Experiments find that Mg3Al2Si3O12 (pyrope, isotropic average from elastic moduli, 298 K) has a transverse speed of sound of 5.02 km/s.
Experiments find that Al (along [111], 293 K) has a transverse speed of sound of 3 km/s.
Experiment gives Na0.84Ca0.16Al1.16Si2.84O8 (plagioclase, displacement along [100], along [010]) a transverse speed of sound of 3.66 km/s.
Experiments find that H2O (ice, 257 K) has a transverse speed of sound of 1.92 km/s.